{"formula": "SiC (P63mc, (1010) face, 6H, 100 g load, indenter perpendicular to c-axis)", "source": "lab-measured", "Knoop hardness [kgf/mm²]": 2700}
{"formula": "B4C (100 g load, 298 K)", "source": "lab-measured", "Knoop hardness [kgf/mm²]": 2800}
{"formula": "B4C (abrasive grain)", "source": "lab-measured", "Knoop hardness [kgf/mm²]": 2760}
{"formula": "KCl (along <110>)", "source": "lab-measured", "Knoop hardness [kgf/mm²]": 7.2}
{"formula": "Al2O3 (sapphire, random orientation, indentation measured after aluminizing, reads lower than conventional method)", "source": "lab-measured", "Knoop hardness [kgf/mm²]": 1670}
{"formula": "MgO(Al2O3)3.5 (spinel, random orientation, 1000 g load)", "source": "lab-measured", "Knoop hardness [kgf/mm²]": 1140}
{"formula": "B (R-3m, β-rhombohedral, 100 g load)", "source": "lab-measured", "Knoop hardness [kgf/mm²]": 2410}
{"formula": "SiC (F-43m, (111) face, cubic (β), 100 g load, indenter parallel to edge, natural face, frequent cracking)", "source": "lab-measured", "Knoop hardness [kgf/mm²]": 2760}